Values from experiment

Be3Al2Si6O18 (at 589 nm, beryl, flux-grown synthetic emerald, Cr-doped, greatest principal value) by measurement -> refractive index 1.564
BaTiO3 (tetragonal, in the basal plane, 293 K) by measurement -> refractive index 2.3218
TiO2 (film, approximate) by measurement -> refractive index 2.34
SiC (β, n_infinity, electronic long-wavelength limit) by measurement -> refractive index 2.563
CaMgSiO4 (at 589 nm, monticellite, greatest principal value) by measurement -> refractive index 1.66
MnCO3 (R-3c, rhodochrosite, natural mineral, in the basal plane) by measurement -> refractive index 1.82
In0.44Sn0.03O0.53 (amorphous, film, at 730 nm, 200 nm film, UV-assisted PLD) by measurement -> refractive index 1.9
Na2.88Ca1.12Al3.84Si8.16O24.28Cl0.72 (at 600 nm, scapolite, natural mineral, in the basal plane) by measurement -> refractive index 1.5554
CuBr (at 535 nm, cubic -43m) by measurement -> refractive index 2.16
ZnO (at 436 nm, along c, 293 K) by measurement -> refractive index 2.151
Fe0.95Mn0.05SiO3 (at 589 nm, clinoferrosilite, greatest principal value) by measurement -> refractive index 1.794
LiMn0.9Fe0.1PO4 (at 589 nm, lithiophilite, greatest principal value) by measurement -> refractive index 1.682